compound & method & heat capacity [J/(mol K)] \\
\hline
Fe3O4 (Fd-3m, magnetite, 298.15 K) & experiment & 150.7 \\
Pr2O3 (300 K) & experiment & 120.4 \\
InN (298 K) & experiment & 41.2 \\
BaSO4 (273 K) & experiment & 109 \\
Cd & experiment & 26.21 \\
Ti (at STP) & experiment & 25 \\
Gd2O3 (monoclinic, 298 K) & experiment & 106.7 \\
Ag2CO3 (298 K) & experiment & 112.26 \\